In the laboratory, Pu2O3 (4f7/2, for Pu) shows a core-level binding energy of 424.7 eV. According to lab measurements, BaTiO3 (2p3/2, for Ti) has a core-level binding energy of 458.6 eV. According to lab measurements, Ag0.91Au0.09 (4f7/2, for Au) has a core-level binding energy of 83.8 eV. In the laboratory, W (3p1/2, for W) shows a core-level binding energy of 2575 eV. According to lab measurements, Ba0.9Mg0.1MnO3 (powder, 2H hexagonal perovskite, Mn 2p3/2, Mn(IV) component; minor secondary phases present, for Mn) has a core-level binding energy of 642.3 eV. In the laboratory, KAu(CN)2 (4f7/2, for Au) shows a core-level binding energy of 86.2 eV. In the laboratory, Pr2O3 (3d5/2, for Pr) shows a core-level binding energy of 933.6 eV. In the laboratory, C3N4 (powder, graphitic, 1s, bridging N, adventitious C 1s at 284.8 eV, for N, 298 K) shows a core-level binding energy of 399.2 eV.